Experimental results

- PbMo6.4S8 (Chevrel): superconducting temperature (lab-measured) 15.2 K
- NbN (Fm-3m, B1 (NaCl type)): superconducting temperature (lab-measured) 17 K
- Nb3Rh (Pm-3n, A15, highest reported, composition may deviate from 3:1): superconducting temperature (lab-measured) 2.6 K
- Hg (solid, isotope-enriched, mean mass 199.7): superconducting temperature (lab-measured) 4.161 K
- Co4Sc5Si10 (Co4Sc5Si10 type, tP38): superconducting temperature (lab-measured) 5 K
- YBa3Cu4O9 (maximum Tc, oxygen content 9-δ): superconducting temperature (lab-measured) 88 K
- Y2Ir3Si5 (U2Co3Si5 type, oI40): superconducting temperature (lab-measured) 2.83 K
- PtTh (Bf): superconducting temperature (lab-measured) 0.44 K
- LiBi (half of normal resistance lost): superconducting temperature (lab-measured) 2.5 K
- Nb3Ge: superconducting temperature (lab-measured) 23.7 K
- Mo6S8Tb (R-3, Mo6PbS8 type): superconducting temperature (lab-measured) 2 K
- NbPd (P42/mnm, CrFe type (tetragonal)): superconducting temperature (lab-measured) 2 K